Reported measurements

Task: give the experimental result for NaF (cubic).
Answer: heat of fusion 33.14 kJ/mol

Q: What heat of fusion has been measured for Mg2P2O7 (monoclinic)?
A: 134.47 kJ/mol.

Q: What heat of fusion has been measured for BiI3?
A: 39 kJ/mol.

Task: give the experimental result for Cd (hcp).
Answer: heat of fusion 6.23 kJ/mol

Q: What heat of fusion has been measured for Ga (orthorhombic)?
A: 5.6 kJ/mol.

Task: give the experimental result for HI (tetragonal).
Answer: heat of fusion 2.87 kJ/mol

Q: What heat of fusion has been measured for Cu (fcc)?
A: 13 kJ/mol.

Q: What heat of fusion has been measured for FeS?
A: 31.5 kJ/mol.

Task: give the experimental result for NaClO3.
Answer: heat of fusion 23 kJ/mol

Task: give the experimental result for NaCN.
Answer: heat of fusion 16.7 kJ/mol

Task: give the experimental result for Sc.
Answer: heat of fusion 14.15 kJ/mol

Q: What heat of fusion has been measured for Cd (hcp)?
A: 6.41 kJ/mol.

Q: What heat of fusion has been measured for Gd (P63/mmc, hcp)?
A: 9.81 kJ/mol.

Task: give the experimental result for NaI.
Answer: heat of fusion 24 kJ/mol

Task: give the experimental result for LiF.
Answer: heat of fusion 26.88 kJ/mol

Task: give the experimental result for Fe2SiO4 (metastable congruent melting).
Answer: heat of fusion 89.3 kJ/mol

Task: give the experimental result for P (red).
Answer: heat of fusion 18.54 kJ/mol

Q: What heat of fusion has been measured for CaFe2O4?
A: 108.3 kJ/mol.

Task: give the experimental result for KCN (cubic).
Answer: heat of fusion 14.64 kJ/mol

Q: What heat of fusion has been measured for Pb?
A: 4.979 kJ/mol.

Q: What heat of fusion has been measured for Al2O3?
A: 118.41 kJ/mol.

Q: What heat of fusion has been measured for V (Im-3m, A2)?
A: 21.1 kJ/mol.

Task: give the experimental result for Ti.
Answer: heat of fusion 15.48 kJ/mol

Q: What heat of fusion has been measured for NaBO2 (trigonal)?
A: 36.23 kJ/mol.

Q: What heat of fusion has been measured for NaCl?
A: 28.87 kJ/mol.

Task: give the experimental result for OsO4 (white).
Answer: heat of fusion 9.79 kJ/mol

Task: give the experimental result for H4P2O7.
Answer: heat of fusion 9.2 kJ/mol

Task: give the experimental result for Ne (solid).
Answer: heat of fusion 0.339 kJ/mol

Task: give the experimental result for NH4NO3 (solid).
Answer: heat of fusion 6.4 kJ/mol

Task: give the experimental result for Cu.
Answer: heat of fusion 13 kJ/mol

Q: What heat of fusion has been measured for HgI2 (yellow)?
A: 18.97 kJ/mol.

Q: What heat of fusion has been measured for O2 (solid)?
A: 0.4448 kJ/mol.